Experimental results

formula, source, resistivity [μΩ cm]
"Cu0.081Pd0.919 (5 wt% Cu, 300 K)", lab-measured, 21.02
"Ag (electrical conductivity, 293 K)", lab-measured, 1.6
"Hg (solid, solid at melting point, along c, 234.2 K)", lab-measured, 18.4
Mo2C (hexagonal), lab-measured, 133
Ti0.85Mo0.15 (298 K), lab-measured, 120
"Ti (typical value, 298 K)", lab-measured, 42
Hf (80 K), lab-measured, 6.75
"SrRuO3 (film, approximate, films on SrTiO3 and (100) LaAlO3 single crystals)", lab-measured, 400
Ag0.3968Pd0.6032 (400 K), lab-measured, 42.3
"Re (hcp, along c, 300 K)", lab-measured, 17.63
"Cs (conductivity, solid, 273 K)", lab-measured, 18.1
Al (99.99 percent purity), lab-measured, 2.65
"Al65Cu20Ru15 (icosahedral quasicrystal, 300 K)", lab-measured, 6900
"Cu0.977Al0.023 (1 wt% Al, 293 K)", lab-measured, 4.6
"Sb (at normal temperature, along c)", lab-measured, 35.6
Ni0.3NbS2 (6.6e+21 carriers per cm³), lab-measured, 220